| Crystal | $E_g$ (eV) |
|---|---|
| platinum diarsenide (PtAs2) | 0.5 |
| ScPt2 | 0 |
| Au0.5Pt0.5 | 0 |
| Al2Pt | 0 |